YBa2Cu3O7 (ceramic, orthorhombic, resistive midpoint, nominal oxygen content) | lab-measured | superconducting temperature 92 K
NbO (NaCl type) | lab-measured | superconducting temperature 1.3 K
Er0.95Ho0.05Rh4B4 (polycrystal, reentrant superconductor) | lab-measured | superconducting temperature 8.5 K
YBa2Cu3O7 (ceramic, oxygen content given only as 6+delta) | lab-measured | superconducting temperature 90 K
Ca3Co4Sn13 (cP40, Pr3Rh4Sn13 type) | lab-measured | superconducting temperature 5.9 K
SrBi3 (half of normal resistance lost) | lab-measured | superconducting temperature 5.5 K
LaFe0.98Zn0.02AsO0.9F0.1 (resistive midpoint, nominal composition) | lab-measured | superconducting temperature 25.5 K
C0.66Th0.13Y0.21 (C3Pu2 type) | lab-measured | superconducting temperature 17 K
Hf11Mo4Nb33Ta34Ti11Y7 (Im-3m) | lab-measured | superconducting temperature 7.6 K
GaMo3 | lab-measured | superconducting temperature 0.76 K
ZrRe6 | lab-measured | superconducting temperature 7.4 K
FeSe0.5Te0.5 | lab-measured | superconducting temperature 14 K